Reported measurements

composition, source, unit cell
"Li (Fm-3m, cubic A1, formed by deformation at -193 C, 79 K)", experimental, a = 4.41 Å
"Cr2Se3 (monolayer, MBE-grown, annealed at 300 C)", experimental, a = 3.6 Å
"AlCo (Pm-3m, β)", experimental, a = 2.85 Å
"Sc3TaO7 (pyrochlore-type cell, probably defect fluorite structure)", experimental, a = 9.96 Å
"In0.205Ga0.795As (powder, layer removed from substrate, unstrained; composition derived from Vegard's law)", experimental, a = 5.74 Å
"Ta5Si3 (T2, tetragonal)", experimental, a = 6.51 Å
"Fe (Fm-3m, γ, fcc, high-temperature phase)", experimental, a = 3.67 Å
"FeO(OH) (lepidocrocite, Amam setting)", experimental, "a = 3.87 Å, b = 12.51 Å, c = 3.06 Å"